## SiO2 ((1010) face, 10 um diagonal)
Measured results
Vickers hardness: 1120 kgf/mm²

## W (polycrystal, HV30, recrystallized)
Measured results
Vickers hardness: 300 kgf/mm²